Values from experiment

| composition | melting point [K], measured |
|---|---|
| Ag2Se (Im-3m, β) | 1170 |